Reported measurements

Q: What Poisson's ratio has been measured for Fe (α, bcc)?
A: 0.29.

Q: What Poisson's ratio has been measured for Al68.7Pd21.7Mn9.6 (quasicrystal)?
A: 0.285.

Q: What Poisson's ratio has been measured for Si (along [100])?
A: 0.278.

Task: give the experimental result for AgCl (cerargyrite).
Answer: Poisson's ratio 0.41

Q: What Poisson's ratio has been measured for Fe (Armco iron, commercial purity)?
A: 0.29.

Q: What Poisson's ratio has been measured for ZnO?
A: 0.358.

Task: give the experimental result for TiC (cubic).
Answer: Poisson's ratio 0.182

Task: give the experimental result for Sm0.20Y0.80S (Fm-3m, NaCl type, along [100]).
Answer: Poisson's ratio 0.044

Q: What Poisson's ratio has been measured for Cu (rolled, annealed)?
A: 0.35.

Q: What Poisson's ratio has been measured for WC (ceramic)?
A: 0.21.

Q: What Poisson's ratio has been measured for Ti (approximate value)?
A: 0.34.

Task: give the experimental result for PbTe (polycrystal, cubic, 293 K).
Answer: Poisson's ratio 0.27

Task: give the experimental result for Th (Fm-3m, fcc).
Answer: Poisson's ratio 0.258

Q: What Poisson's ratio has been measured for C (diamond, from Voigt-averaged single-crystal elastic constants)?
A: 0.068.

Task: give the experimental result for SiC (ceramic).
Answer: Poisson's ratio 0.14

Task: give the experimental result for UO2 (polycrystal, cubic, 293 K).
Answer: Poisson's ratio 0.319

Q: What Poisson's ratio has been measured for Cu (Fm-3m, fcc)?
A: 0.364.

Q: What Poisson's ratio has been measured for Fe (polycrystal, bcc)?
A: 0.288.

Q: What Poisson's ratio has been measured for Al68.7Pd21.7Mn9.6 (icosahedral quasicrystal, 298 K)?
A: 0.28.

Task: give the experimental result for Si3N4 (ceramic, pressureless sintered, some pores).
Answer: Poisson's ratio 0.27

Q: What Poisson's ratio has been measured for NiAl (298 K)?
A: 0.313.

Task: give the experimental result for Fe2SiO4 (isotropic, derived from measured elastic moduli, 400 K).
Answer: Poisson's ratio 0.337

Task: give the experimental result for (NH4)2SO4.
Answer: Poisson's ratio 0.32

Q: What Poisson's ratio has been measured for TiC (298 K)?
A: 0.18.

Task: give the experimental result for Ho (hexagonal close-packed).
Answer: Poisson's ratio 0.255

Q: What Poisson's ratio has been measured for Ir (298 K)?
A: 0.28.

Q: What Poisson's ratio has been measured for Si3N4 (ceramic, sintered, typical grade)?
A: 0.28.

Q: What Poisson's ratio has been measured for MgO (isotropic average from single-crystal constants, 1800 K)?
A: 0.212.

Task: give the experimental result for Cu.
Answer: Poisson's ratio 0.3

Q: What Poisson's ratio has been measured for C (diamond, along [100], 298 K)?
A: 0.1.

Task: give the experimental result for Ir (-S12/S11 from single-crystal compliances, along [100]).
Answer: Poisson's ratio 0.299

Task: give the experimental result for LiBr (Fm-3m, rock salt, Hill average of single-crystal elastic constants, 295 K).
Answer: Poisson's ratio 0.253